Task: give the experimental result for Al2CdS4 (I-4, CdGa2S4 type).
Answer: unit cell a = 5.552 Å, c = 10.103 Å

Task: give the experimental result for AlN (strain-free bulk).
Answer: unit cell a = 3.112 Å

Q: What unit cell has been measured for CuTlSe2 (I-42d, chalcopyrite, low-temperature form, 298 K)?
A: a = 5.844 Å, c = 11.65 Å.

Q: What unit cell has been measured for Li4RhH4 (I4/m, tetragonal)?
A: a = 6.338 Å, c = 4.113 Å.

Task: give the experimental result for PbBi2Te4 (trigonal).
Answer: unit cell a = 4.436 Å

Q: What unit cell has been measured for La5B4N9 (orthorhombic, 293 K)?
A: a = 9.883 Å, b = 12.635 Å, c = 7.703 Å.

Q: What unit cell has been measured for Y2PdGe6 (oS18)?
A: a = 4.079 Å, b = 4.017 Å, c = 21.525 Å.

Q: What unit cell has been measured for Tl9BiTe6 (I4/mcm, tetragonal, Tl5Te3 type, 298 K)?
A: a = 8.86 Å, c = 13.05 Å.

Q: What unit cell has been measured for Al6Si2O13 (mullite (3:2))?
A: a = 7.557 Å, b = 7.688 Å, c = 2.884 Å.

Q: What unit cell has been measured for Ca10(PO4)6(OH)1.98F0.02 (P63/m, apatite)?
A: a = 9.423 Å.

Task: give the experimental result for Fe (Im-3m, bcc, average of several determinations, 293 K).
Answer: unit cell a = 2.866 Å

Q: What unit cell has been measured for HgSe (F-43m, film, zincblende, 298 K)?
A: a = 6.052 Å.

Q: What unit cell has been measured for Zr3Cu2Al (Fd-3m, eta (unfilled Ti2Ni type))?
A: a = 11.98 Å.

Q: What unit cell has been measured for Ba3PaO5.5 (ordered perovskite, anion vacancies)?
A: a = 8.932 Å.

Task: give the experimental result for RhSi (B31).
Answer: unit cell b = 3.061 Å, c = 6.311 Å

Task: give the experimental result for Li4Hf(S2O7)4.
Answer: unit cell a = 18.25 Å, b = 7.418 Å, c = 16.651 Å

Task: give the experimental result for ZnP2 (tetragonal).
Answer: unit cell a = 5.08 Å, c = 18.668 Å

Task: give the experimental result for Pr11O20 (triclinic, fluorite-related subcell).
Answer: unit cell a = 5.473 Å, b = 5.474 Å, c = 5.475 Å

Task: give the experimental result for Mn3GaN0.9 (perovskite, 293 K).
Answer: unit cell a = 3.902 Å

Q: What unit cell has been measured for Fe1.1Te0.5Se0.5 (P4/nmm, powder, tetragonal PbO type)?
A: a = 3.802 Å, c = 6.01 Å.

Q: What unit cell has been measured for Fe0.974Ni0.01Sb0.016 (α-Fe solid solution, bcc, Sb-saturated at 600 C, 3.5 wt% Sb, 1 at% Ni)?
A: a = 2.878 Å.

Task: give the experimental result for (NH4)2SO4 (mascagnite).
Answer: unit cell a = 7.747 Å, b = 10.593 Å, c = 5.977 Å

Q: What unit cell has been measured for Pb4In3Bi7S18?
A: a = 21.02 Å, b = 4.01 Å, c = 18.9 Å.

Q: What unit cell has been measured for Fe3O4 (cubic)?
A: a = 8.391 Å.